Values from experiment

In the laboratory, Ce2S3 (γ, for Ce, 298 K) shows an effective paramagnetic moment of 2.45 μB.
In the laboratory, FeOOH (Cmcm, γ, for Fe) shows an effective paramagnetic moment of 4.9 μB.
According to lab measurements, CrSO4(H2O)5 (for Cr, 295 K) has an effective paramagnetic moment of 4.92 μB.
In the laboratory, Ni (fcc, from Curie constant, for Ni) shows an effective paramagnetic moment of 1.57 μB.
In the laboratory, Fe0.77Co0.23Si shows an effective paramagnetic moment of 1.13 μB.
According to lab measurements, GdSi2 (for Gd) has an effective paramagnetic moment of 7.8 μB.
In the laboratory, Cr2S3 (rhombohedral, for Cr, 245 to 940 K) shows an effective paramagnetic moment of 4.1 μB.
In the laboratory, Ce (powder, from chi*T at this temperature, for Ce, 291 K) shows an effective paramagnetic moment of 2.34 μB.